Values from experiment

Pb0.65Bi0.35 | lab-measured | electron–phonon coupling constant 2.1
La2C3 | lab-measured | electron–phonon coupling constant 1.4
Pb (film, from electron relaxation time, Debye phonon spectrum assumed, 298 K) | lab-measured | electron–phonon coupling constant 1.45
Nb0.2Mo0.8 (bcc, from measured Tc with mu* = 0.13, McMillan) | lab-measured | electron–phonon coupling constant 0.33
Pb0.45Bi0.55 (amorphous, film, quench-condensed near 4.2 K, tunnelling) | lab-measured | electron–phonon coupling constant 2.59
Be (recommended thermodynamic lambda) | lab-measured | electron–phonon coupling constant 0.24
Nb0.3Mo0.7 (Im-3m, bcc, McMillan) | lab-measured | electron–phonon coupling constant 0.29
Cd2Re2O7 | lab-measured | electron–phonon coupling constant 0.38
La0.78Ga0.22 (amorphous, mu* = 0.13, McMillan) | lab-measured | electron–phonon coupling constant 0.85
NbC0.83 (Fm-3m, B1, disordered; derived from Tc, McMillan) | lab-measured | electron–phonon coupling constant 0.48
Mo0.221Re0.222Ru0.278Pd0.102Pt0.183 (P63/mmc, hcp) | lab-measured | electron–phonon coupling constant 0.47
Y (α) | lab-measured | electron–phonon coupling constant 0.3